Laboratory data

According to lab measurements, Ge (for Te, 1043 to 1173 K) has a diffusion prefactor D0 of 2 cm²/s.
In the laboratory, Zn (P63/mmc, hcp, average of parallel and perpendicular to c, for Zn) shows a diffusion prefactor D0 of 0.4 cm²/s.
In the laboratory, WSi2 (bulk of silicide layer, Si powder with 2.5 wt% NaCl activator, for Si, 1473 to 1623 K) shows a diffusion prefactor D0 of 2.3e-05 cm²/s.
In the laboratory, Fe (Fm-3m, γ, for Ni) shows a diffusion prefactor D0 of 0.5 cm²/s.
According to lab measurements, Fe (dilute, paramagnetic range below 911 C, for S, 1033 to 1184 K) has a diffusion prefactor D0 of 2.8 cm²/s.
According to lab measurements, KAl3Si3O10(OH)2 (muscovite, slab diffusion geometry, for Ar) has a diffusion prefactor D0 of 6.03e-07 cm²/s.
According to lab measurements, Fe (for Mn, 1193 to 1553 K) has a diffusion prefactor D0 of 0.16 cm²/s.
In the laboratory, Ti (hcp, for C) shows a diffusion prefactor D0 of 5.1 cm²/s.
According to lab measurements, Pr (β, for Ho, 1073 to 1173 K) has a diffusion prefactor D0 of 0.0095 cm²/s.
According to lab measurements, NaAlSi2O6(H2O) (analcime, molecular water in zeolite pores, for H2O) has a diffusion prefactor D0 of 0.15 cm²/s.
In the laboratory, Nb0.707Mo0.293 (for Nb, 1973 to 2373 K) shows a diffusion prefactor D0 of 5.3 cm²/s.
In the laboratory, Al2O3 (low-temperature extrinsic regime, crushed crystal, recalculated surface area, for O) shows a diffusion prefactor D0 of 1.8e-11 cm²/s.
In the laboratory, Fe0.815Cr0.185 (for Cr, 1173 to 1673 K) shows a diffusion prefactor D0 of 0.46 cm²/s.
In the laboratory, Ti (Im-3m, β, above about 1200 C, for Ag) shows a diffusion prefactor D0 of 0.003 cm²/s.
In the laboratory, C (P63/mmc, polycrystal, graphite, ZTA high-density graphite, trap-limited, for U) shows a diffusion prefactor D0 of 622000 cm²/s.
According to lab measurements, NiCr2O4 (for Cr) has a diffusion prefactor D0 of 2.03e-05 cm²/s.